Experiment gives CaBr2 (298.15 K) a heat capacity of 18 cal/(mol K).

Experiments find that PbO2 (α (columbite)) has a heat capacity of 14.87 cal/(mol K).

Experiment gives Pd4S (298.15 K) a heat capacity of 27.48 cal/(mol K).

Experiments find that MgCl2(H2O)4 (298 K) has a heat capacity of 57.7 cal/(mol K).

Experiments find that FeMoO4 (298 K) has a heat capacity of 28.31 cal/(mol K).

Experiments find that Mn (α, 298 K) has a heat capacity of 6.3 cal/(mol K).

Experiment gives NiSe2 (Pa-3, powder, pyrite, 298.15 K) a heat capacity of 18.04 cal/(mol K).

Experiments find that In (tetragonal, 293 K) has a heat capacity of 6.39 cal/(mol K).

Experiments find that NdCl3(H2O)6 (extrapolated from below about 260 K to 298 K, 298 K) has a heat capacity of 86.8 cal/(mol K).

Experiment gives NaF (298 K) a heat capacity of 11 cal/(mol K).

Experiments find that LiAlSi2O6 (α spodumene, 298 K) has a heat capacity of 38 cal/(mol K).

Experiments find that Ag (298 K) has a heat capacity of 5.7 cal/(mol K).